Reported measurements

formula & method & superconducting temperature [K] \\
\hline
Bi2Sr2CaCu2O8 (Bi-2212, onset, prepared in air, before heat cycle) & experiment & 68 \\
Ir2Y & experiment & 1.38 \\
YBa2Cu3O6.8 (ceramic, approximate value) & experiment & 74 \\
Ta0.335Nb0.335Hf0.11Zr0.11Sc0.074Cr0.036 (Im-3m, bcc) & experiment & 7.6 \\
Ba4BiPb2TlO12 (onset) & experiment & 10.7 \\
YBa2Cu3O6.92 & experiment & 91.5 \\
Y0.5Lu0.5Ba2Cu3O7 (ceramic, diamagnetic onset; oxygen content 7-delta) & experiment & 90.2 \\
Bi2Sr2CaCu2O8 (2212, approximate value, nominal composition, nonstoichiometric) & experiment & 80 \\
Zr2Rh (33 at% Rh) & experiment & 11.3 \\
CeIrIn5 (bulk transition, ambient pressure) & experiment & 0.4 \\
YBa2Cu4O8 (polycrystal) & experiment & 80 \\
Mo5Os3 & experiment & 5.65 \\
La1.6Sr0.4CaCu2O6 (maximum Tc, about 0.2 holes per Cu, synthesized under 20 atm oxygen) & experiment & 60 \\
ErRh4B4 (upper transition; reentrant, superconductivity lost at 0.9 K) & experiment & 8.9 \\
Tl2Ba2CuO6 (ceramic, Tl-2201, sintered powder annealed in N2, quenched from 873 K) & experiment & 85 \\
Cu0.5Tl0.5Ba2Ca2Cu3O10 (polycrystal, 1223, oxygen-deficient (O10-delta), no BaSnO3 added) & experiment & 115.5 \\
EuBa2Cu3O7 (RE-123, oxygen-deficient by unstated delta) & experiment & 95 \\
HgBa2Ca2Cu3O8 (Hg-1223, with excess oxygen) & experiment & 134 \\
Y0.7Gd0.3Ba1.9Sr0.1Cu3O6.60 (ceramic, orthorhombic, YBa2Cu3O7-δ type) & experiment & 81 \\
ErRh4B4 (upper critical temperature, reentrant) & experiment & 8.7 \\
TaB (B_f) & experiment & 4 \\
V3Ga & experiment & 14 \\
CoHf2 & experiment & 0.56 \\
Er(Co0.37Rh0.63)4B4 (P42/nmc) & experiment & 0.3 \\
HgBa2CuO4 (Hg-1201, oxygen excess of unstated delta) & experiment & 94 \\
Nb3Al & experiment & 18.8 \\
Ti3Pt (Pm-3n, A15) & experiment & 0.49 \\
Bi2Sr2Ca2Cu3O10 (2223, oxygen content 10+delta) & experiment & 110 \\
Hf5Re24 (I-43m, α-Mn type (χ phase)) & experiment & 4.3 \\
Bi2Sr2CaCu2O8 (Bi2212, highest reported, optimised composition and doping, nominal formula) & experiment & 96 \\
YBa2Cu3O7 (oxygen content not stated exactly) & experiment & 91 \\
KC4 (graphite intercalation compound, made by high-pressure melting) & experiment & 5.5 \\